Experimental results

## Mo0.834Re0.166 (Im-3m, bcc, 300 K)
Lab-measured results
elastic constant C11: 465 GPa

## NiZr2 (293 K)
Lab-measured results
elastic constant C11: 154.77 GPa

## Cr (bcc)
Lab-measured results
elastic constant C11: 350 GPa

## YZn
Lab-measured results
elastic constant C11: 94 GPa

## CdS (P63mc, wurtzite)
Lab-measured results
elastic constant C11: 83.1 GPa

## Ta (bcc)
Lab-measured results
elastic constant C11: 267 GPa

## NaCl
Lab-measured results
elastic constant C11: 49 GPa

## LiF (adiabatic, 300 K)
Lab-measured results
elastic constant C11: 111.2 GPa

## Cd (hexagonal, isothermal, 293 K)
Lab-measured results
elastic constant C11: 121 GPa

## Mg1.82Fe0.18SiO4 (olivine, 298 K)
Lab-measured results
elastic constant C11: 320.2 GPa

## CaCO3 (R-3c, calcite)
Lab-measured results
elastic constant C11: 144 GPa

## Ge (73 K)
Lab-measured results
elastic constant C11: 131.5 GPa

## In (tetragonal, adiabatic, 300 K)
Lab-measured results
elastic constant C11: 44.4 GPa

## C (graphite (hexagonal))
Lab-measured results
elastic constant C11: 1060 GPa

## Hf (hexagonal, adiabatic, 298 K)
Lab-measured results
elastic constant C11: 181.1 GPa

## Al (extrapolated to 0 K, 0 K)
Lab-measured results
elastic constant C11: 110 GPa

## ZnS (P63mc, wurtzite, 298 K)
Lab-measured results
elastic constant C11: 122 GPa

## InSb (F-43m, sphalerite, 300 K)
Lab-measured results
elastic constant C11: 66.9 GPa

## Mo (Im-3m, bcc, adiabatic, 300 K)
Lab-measured results
elastic constant C11: 463 GPa

## RbBr (Fm-3m, rock salt)
Lab-measured results
elastic constant C11: 31.85 GPa

## Zr (P63/mmc, hcp, 1073 K)
Lab-measured results
elastic constant C11: 108.7 GPa

## Ar (Fm-3m, fcc, adiabatic, low temperature)
Lab-measured results
elastic constant C11: 3.9 GPa

## W (293 K)
Lab-measured results
elastic constant C11: 512.6 GPa

## C (Fd-3m, diamond, 298 K)
Lab-measured results
elastic constant C11: 1020 GPa

## KMnF3 (cubic)
Lab-measured results
elastic constant C11: 114.6 GPa

## Ge (high purity, 77 K)
Lab-measured results
elastic constant C11: 131.1 GPa

## Ti0.706V0.294 (β (bcc))
Lab-measured results
elastic constant C11: 140.02 GPa

## Ta (Im-3m, bcc, adiabatic, 298 K)
Lab-measured results
elastic constant C11: 266.04 GPa

## ZrC0.91 (adiabatic, 298 K)
Lab-measured results
elastic constant C11: 472 GPa

## Fe (cubic)
Lab-measured results
elastic constant C11: 230 GPa

## Y (P63/mmc, hcp, 400 K)
Lab-measured results
elastic constant C11: 76.3 GPa

## Al (298 K)
Lab-measured results
elastic constant C11: 105.6 GPa